Experimental results

## Si (film, polycrystalline silicon)
Measured results
thermal conductivity: 0.34 W/(cm K)

## Na0.804WO3 (along [100], 381 K)
Measured results
thermal conductivity: 0.158 W/(cm K)